Measured properties

By experiment, one obtains for (Gd0.8Y0.2)2(MoO4)3 a ferroelectric Curie temperature of 147 °C.
Measurements on BaTiO3 (ceramic, grain cores in ceramics with bismuth stannate additive, stated unshifted) yield a ferroelectric Curie temperature of 125 °C.